[experimental] Al2O3 (ceramic, nominal 99.5% Al2O3, at 1 MHz, 298 K): static permittivity = 9.7